{"formula": "LaSi (793 to 1173 K)", "source": "measured", "linear thermal expansion coefficient [10⁻⁶/K]": 10.2}
{"formula": "Au0.177Cu0.823 (273 to 593 K)", "source": "measured", "linear thermal expansion coefficient [10⁻⁶/K]": 15.8}
{"formula": "Rh (polycrystal, 273 to 1773 K)", "source": "measured", "linear thermal expansion coefficient [10⁻⁶/K]": 12.1}
{"formula": "Er (P63/mmc, hcp, along a, 297 K)", "source": "measured", "linear thermal expansion coefficient [10⁻⁶/K]": 7.9}
{"formula": "CaMg0.5AlSi1.5O6 (clinopyroxene, along a, 298 to 973 K)", "source": "measured", "linear thermal expansion coefficient [10⁻⁶/K]": 8}
{"formula": "KCoF3 (cubic, from smoothed lattice parameters, 195 K)", "source": "measured", "linear thermal expansion coefficient [10⁻⁶/K]": 14.9}
{"formula": "WC (1000 K)", "source": "measured", "linear thermal expansion coefficient [10⁻⁶/K]": 5.1}
{"formula": "GaP (773 K)", "source": "measured", "linear thermal expansion coefficient [10⁻⁶/K]": 6}
{"formula": "Si (273 to 573 K)", "source": "measured", "linear thermal expansion coefficient [10⁻⁶/K]": 3.15}
{"formula": "ZrW2O8 (powder, α, sol-gel, mean across alpha-beta transition, 298 to 773 K)", "source": "measured", "linear thermal expansion coefficient [10⁻⁶/K]": -6.14}
{"formula": "La0.9Sr0.1Cr0.95Mg0.05O3 (ceramic)", "source": "measured", "linear thermal expansion coefficient [10⁻⁶/K]": 9.8}
{"formula": "Al2O3 (ceramic, 99.5% Al2O3 substrate, 298 to 773 K)", "source": "measured", "linear thermal expansion coefficient [10⁻⁶/K]": 7.5}
{"formula": "Cr (333 K)", "source": "measured", "linear thermal expansion coefficient [10⁻⁶/K]": 6.84}
{"formula": "CrN (film)", "source": "measured", "linear thermal expansion coefficient [10⁻⁶/K]": 9.4}
{"formula": "Zn (along c, 60 K)", "source": "measured", "linear thermal expansion coefficient [10⁻⁶/K]": 55}
{"formula": "Bi (polycrystal, cast, 283 K)", "source": "measured", "linear thermal expansion coefficient [10⁻⁶/K]": 12.8}
{"formula": "Cr (273 to 1173 K)", "source": "measured", "linear thermal expansion coefficient [10⁻⁶/K]": 11}
{"formula": "SrHfO3 (ceramic, orthorhombic perovskite, average linear, 300 to 1100 K)", "source": "measured", "linear thermal expansion coefficient [10⁻⁶/K]": 11.3}
{"formula": "RbHSO4 (along a, 300 K)", "source": "measured", "linear thermal expansion coefficient [10⁻⁶/K]": 60}
{"formula": "Dy2O3", "source": "measured", "linear thermal expansion coefficient [10⁻⁶/K]": 7.74}
{"formula": "Cs", "source": "measured", "linear thermal expansion coefficient [10⁻⁶/K]": 94}
{"formula": "Si (diamond, 323 to 1273 K)", "source": "measured", "linear thermal expansion coefficient [10⁻⁶/K]": 3.9}
{"formula": "UMoC2", "source": "measured", "linear thermal expansion coefficient [10⁻⁶/K]": 8.6}
{"formula": "BN (ceramic, parallel to pressing direction, 2.08 g/cm3, contains 6% B2O3, 348 to 773 K)", "source": "measured", "linear thermal expansion coefficient [10⁻⁶/K]": 2.3}
{"formula": "Hg (solid, averaged over directions, 200 K)", "source": "measured", "linear thermal expansion coefficient [10⁻⁶/K]": 47.6}
{"formula": "Be (mean coefficient, 278 K)", "source": "measured", "linear thermal expansion coefficient [10⁻⁶/K]": 11}
{"formula": "Mg (P63/mmc, hcp, in the basal plane, 288 to 308 K)", "source": "measured", "linear thermal expansion coefficient [10⁻⁶/K]": 24}
{"formula": "Al2O3 (ceramic, 293 to 1273 K)", "source": "measured", "linear thermal expansion coefficient [10⁻⁶/K]": 7.8}
{"formula": "CaMoO4 (tetragonal, along a)", "source": "measured", "linear thermal expansion coefficient [10⁻⁶/K]": 7.6}
{"formula": "La0.85Ca0.15CrO3 (ceramic, 298 to 1473 K)", "source": "measured", "linear thermal expansion coefficient [10⁻⁶/K]": 9.8}
{"formula": "Au (film, electrodeposited)", "source": "measured", "linear thermal expansion coefficient [10⁻⁶/K]": 14.8}
{"formula": "TaC (Fm-3m, B1 (rock salt))", "source": "measured", "linear thermal expansion coefficient [10⁻⁶/K]": 6.29}